- Ru2Sn3 (P-4c2, tetragonal Ru2Sn3 type, 298 K): unit cell (experimental) a = 6.172 Å
- V4O(OH)2(PO4)3: unit cell (experimental) a = 19.528 Å, b = 7.404 Å, c = 7.383 Å
- MnFeGe (MnGeNi type, hexagonal): unit cell (experimental) a = 4.104 Å, c = 5.223 Å
- Pd3As (I-4, Ni3P type): unit cell (experimental) a = 9.951 Å, c = 4.817 Å
- FeAl2 (ζ, triclinic, one of two proposed cells): unit cell (experimental) a = 4.878 Å, b = 6.461 Å, c = 8.8 Å
- Pr0.2Dy0.8Al2: unit cell (experimental) a = 7.87 Å
- PrFeO3 (293 K): unit cell (experimental) a = 5.482 Å, b = 5.578 Å, c = 7.786 Å
- Sn2P2S6 (monoclinic, second modification): unit cell (experimental) b = 7.479 Å